Reported measurements

[measured] Cr (Im-3m, bcc): linear thermal expansion coefficient = 4.4 10⁻⁶/K
[measured] Be2SiO4 (phenacite): linear thermal expansion coefficient = 6.39 10⁻⁶/K
[measured] PrB6 (Pm-3m, CaB6 type): linear thermal expansion coefficient = 7.5 10⁻⁶/K
[measured] Sc2(MoO4)3 (orthorhombic, along a, 183 to 298 K): linear thermal expansion coefficient = -8.41 10⁻⁶/K
[measured] Ti (hexagonal, 273 to 373 K): linear thermal expansion coefficient = 8.4 10⁻⁶/K
[measured] Fe0.9018Al0.0982 (5 wt% Al, well-annealed, provisional value, 1300 K): linear thermal expansion coefficient = 17.5 10⁻⁶/K
[measured] Pb(Zr0.4Ti0.6)O3 (tetragonal perovskite): linear thermal expansion coefficient = 7.5 10⁻⁶/K
[measured] Be (293 to 573 K): linear thermal expansion coefficient = 14.5 10⁻⁶/K
[measured] Hg (solid, provisional values, 150 K): linear thermal expansion coefficient = 42 10⁻⁶/K
[measured] Mg2SiO4 (ceramic, forsterite): linear thermal expansion coefficient = 10.5 10⁻⁶/K
[measured] ZrO2 (ceramic, tetragonal, typical value): linear thermal expansion coefficient = 12 10⁻⁶/K
[measured] CaO (298 to 1173 K): linear thermal expansion coefficient = 12.8 10⁻⁶/K
[measured] Cr2GeC (211 MAX phase, along a): linear thermal expansion coefficient = 14.3 10⁻⁶/K
[measured] Cu (oxygen-free copper, 293 K): linear thermal expansion coefficient = 16.7 10⁻⁶/K
[measured] BaPrCo0.5Fe1.5O6 (double perovskite, oxygen-deficient (O6-delta), wide-range average, may include chemical expansion, 293 to 1073 K): linear thermal expansion coefficient = 19.1 10⁻⁶/K
[measured] Cu (Fm-3m, fcc, 1000 K): linear thermal expansion coefficient = 22.4 10⁻⁶/K
[measured] Re (P63/mmc, hcp, 298 to 773 K): linear thermal expansion coefficient = 6.74 10⁻⁶/K
[measured] NbC (298 K): linear thermal expansion coefficient = 6.5 10⁻⁶/K
[measured] SiC (ceramic, pressureless sintered with additives (SSiC), 293 to 1273 K): linear thermal expansion coefficient = 5.2 10⁻⁶/K
[measured] Pu (300 K): linear thermal expansion coefficient = 47 10⁻⁶/K
[measured] MgF2 (polycrystal, hot-pressed, 300 K): linear thermal expansion coefficient = 10.4 10⁻⁶/K
[measured] Be3Al2Si6O18 (beryl, along c, 298 K): linear thermal expansion coefficient = -1.3 10⁻⁶/K
[measured] Al18B4O33 (made by electrofusion, 293 to 1673 K): linear thermal expansion coefficient = 4.2 10⁻⁶/K
[measured] AgCl0.25Br0.75: linear thermal expansion coefficient = 32 10⁻⁶/K
[measured] Ni0.437Pd0.563 (well-annealed alloy, 30 wt% Ni, 600 K): linear thermal expansion coefficient = 17.9 10⁻⁶/K
[measured] Y2SiO5 (monoclinic C, along c): linear thermal expansion coefficient = 9 10⁻⁶/K
[measured] SiC (whisker): linear thermal expansion coefficient = 4.4 10⁻⁶/K
[measured] Ce2Mg3(NO3)12(H2O)24 (trigonal, along c, 300 K): linear thermal expansion coefficient = 99 10⁻⁶/K
[measured] Zn (in the basal plane, 293 K): linear thermal expansion coefficient = 12.5 10⁻⁶/K
[measured] Ag0.9055In0.0945 (provisional evaluated values, well-annealed alloy, 800 K): linear thermal expansion coefficient = 24.1 10⁻⁶/K
[measured] Mn3Ga0.75Si0.25N (antiperovskite, negative expansion range at magnetic transition, 272 to 420 K): linear thermal expansion coefficient = -14 10⁻⁶/K
[measured] Au0.354Ag0.646 (273 to 373 K): linear thermal expansion coefficient = 17 10⁻⁶/K